How wide is the band gap in Ce₃I(SiS₄)₂? It's around 2.92 eV. Gd₄GaSbS₉ is known to have a band gap of around 2.41 eV. Another example is CsTaGeS₅, with a band gap of 1.99 eV. Palladium phosphide sulfide (PdPS) is characterized by a band gap of 1.4 eV.